composition, source, unit cell
IrSi (MnP type), measured, "a = 5.58 Å, b = 3.211 Å, c = 6.273 Å"
"Al0.85In0.15N (P63mc, film, wurtzite)", measured, a = 3.16 Å
CdSe (zinc blende), measured, a = 6.04 Å
"Mg3Ca(CO3)4 (R32, huntite, 299 K)", measured, "a = 9.506 Å, c = 7.822 Å"
Ag2BaSnSe4 (orthorhombic), measured, b = 7.469 Å
"Cu0.35Zn0.65 (I-43m, Cu5Zn8, D8_2)", measured, a = 8.854 Å
"TmBe13 (Fm-3c, NaZn13 type)", measured, a = 10.192 Å
"TiCo2 (TiCo2(h), hexagonal)", measured, a = 4.72 Å
Al2MgO4 (cubic), measured, a = 8.075 Å
SrBi2Nb2O9 (Aurivillius n=2), measured, "a = 5.516 Å, b = 5.514 Å, c = 25.083 Å"
CsCrF5 (cubic), measured, a = 8.107 Å
"Cs3Yb(SO4)3 (R3c, rhombohedral)", measured, "a = 16.04 Å, c = 9.479 Å"
"Co2TiSn (Fm-3m, L2_1)", measured, a = 6.077 Å
"MgAl2(AsO4)2(OH)2(H2O)8 (maghrebite, triclinic)", measured, "a = 5.436 Å, b = 10.5 Å, c = 7.075 Å"
"Ho6Mn23 (Fm-3m, Th6Mn23 type)", measured, a = 12.383 Å
BaAl(PO4)(OH)2(H2O) (krasnovite), measured, "a = 8.939 Å, b = 5.669 Å, c = 11.073 Å"